compound	quadrupole splitting (experimental) [mm/s]
RbFeF3 (for Fe, 88.2 K)	0.147
(Y0.70Ca0.30)Sr2Cu2.78Fe0.01(PO4)0.21O6.16 (Pmmm, polycrystal, species F, fivefold pyramidal Cu(2) site, for Fe, 298 K)	0.54
FeNb0.8W0.2O4 (Fe3+ doublet, for Fe, 300 K)	0.46
YSr2Cu2.78Fe0.01(SO4)0.21O7 (Pmmm, polycrystal, species A, fourfold planar Cu(1) site, for Fe, 298 K)	1.97
FeTiO3 (R-3, ilmenite, ilmenite component in lunar rock, for Fe, 77 K)	1.07
Mg2.2Fe2.3Mn0.1Si2.9Al2.4(OH)7.9O10 (chlorite, Fe3+, for Fe, 298 K)	0.7
Na2NiFeF7 (for Fe, 100 K)	0.525
LiFe2F6 (tri-rutile, Fe2+ site, asymmetry parameter 0.4, for Fe, 4.2 K)	3.1
Cs2Np(NO3)6 (for Np, 4.2 K)	3.3
KFeF4 (for Fe, 298 K)	1.46
CsFeF4 (for Fe, 4.2 K)	1.54
Fe7S8 (monoclinic pyrrhotite, six-peak spectrum 1, for Fe, 77 K)	0.36
Fe4(Fe(CN)6)3 (Turnbull's blue, high-spin Fe3+ site, for Fe, 77 K)	0.51
Fe(ClO4)2(H2O)6 (high-temperature phase, above transition at 243 K on cooling, for Fe)	1.4
KFe3FeSi3O10(OH)2 (ferriannite, Fe2+ at M2 site, for Fe, 298 K)	2.55
Fe3O4 (magnetite, stoichiometric, sextet with 59.8% of area, for Fe, 298 K)	0.1
FeZn13 (C2/m, powder, zeta, 7.04 at% Fe, for Fe, 300 K)	0.153
Fe2Mg0.1Al0.1Si4O10(OH)2 (pyrophyllite, octahedral Fe3+, 85% of area, for Fe, 298 K)	0.18
Eu1.85Sr0.15Cu0.99Fe0.01O4 (polycrystal, T', E site (fourfold), for Fe, 295 K)	1.7
FeS2 (cubic, for Fe)	0.635
Li1.31FeS2 (powder, Fe site 3, for Fe)	0.37
TmFe4B (6i site, for Fe, 77 K)	0.03
Fe2F5(H2O)2 (Fe(III) site, FeF6, for Fe, 295 K)	0.65
Fe2O3 (powder, α, magnetically split spectrum, for Fe, 298 K)	0.21
FePO4 (heterosite, Fe3+, M2 site, for Fe, 298 K)	1.63
FeZn13 (C2/m, zeta, for Fe, 300 K)	0.153
Fe3(PO4)2(H2O)8 (vivianite, Fe2+ at M2; natural, partly oxidised, for Fe, 298 K)	2.96
CaLaBaCu2.94Fe0.06O7 (P4/mmm, doublet A, Fe at Cu(1) chain site, fourfold oxygen coordination, for Fe, 298 K)	1.71
Al13Fe4 (doublet component; a second component has zero splitting, for Fe)	0.4
SnSe (for Sn)	0.6
YBa2Cu2.955Fe0.045O7 (orthorhombic, site D, oxygen content nominally 7, for Fe)	1.6
Fe(OH)2 (for Fe, 90 K)	3